Values from experiment

## NiO (cubic, 298 K)
Measured results
standard entropy: 38 J/(mol K)